Reported measurements

## TlIO3 (at 1064 nm, in the basal plane, 298 K)
Measured results
refractive index: 1.96